- BaAl3H(AsO4)2(OH)6 (at 589 nm, weilerite): refractive index (experimental) 1.645
- Au ((110) face, at 476.8 nm, electropolished): refractive index (experimental) 1.24
- Pb (at 1000 nm): refractive index (experimental) 1.41
- Na4Al3Si9O24Cl (at 589 nm, marialite, least principal value): refractive index (experimental) 1.541
- (NPF2)4 (at 589 nm, middle principal value): refractive index (experimental) 1.43
- Na6Mg(SO4)4 (at 589 nm, middle principal value): refractive index (experimental) 1.4876
- NaHCa2Al4(CO3)4(OH)10 (P4/nmm, at 589 nm, tunisite, in the basal plane): refractive index (experimental) 1.573
- ZnS (F-43m, at 550 nm, zincblende, mean index): refractive index (experimental) 2.37
- SiO2 (at 514 nm, quartz, in the basal plane): refractive index (experimental) 1.54
- CaF2 (at 1000 nm, fluorite): refractive index (experimental) 1.43
- KTa0.65Nb0.35O3 (at 550 nm, in the basal plane): refractive index (experimental) 2.3
- NH4Dy(SO4)2(H2O)4 (n_x of biaxial crystal, least principal value): refractive index (experimental) 1.527
- MgO (at 4300 nm, periclase): refractive index (experimental) 1.66
- Fe0.8Mg0.2Al2(PO4)2(OH)2 (P21/c, at 589 nm, scorzalite, least principal value): refractive index (experimental) 1.639
- SiO2 (at 589 nm, keatite, mean index): refractive index (experimental) 1.519
- LiSrAlF6 (Cr-doped laser crystal): refractive index (experimental) 1.41
- SiO2 (amorphous, at 1319 nm): refractive index (experimental) 1.45
- Y2O3 (film, at 900 nm, substrate 250 C): refractive index (experimental) 1.83
- RbF (at 589 nm, cubic, 298 K): refractive index (experimental) 1.398
- CaCO3 (at 589 nm, calcite, along c): refractive index (experimental) 1.48
- Ca2MgSi2O7 (at 589 nm, akermanite, along c): refractive index (experimental) 1.638
- KHSO4 (at 589 nm, mercallite, greatest principal value): refractive index (experimental) 1.491
- K2Al12O19 (at 589 nm, along c): refractive index (experimental) 1.64
- Al6O7(SiO3)2 (at 589 nm, middle principal value): refractive index (experimental) 1.644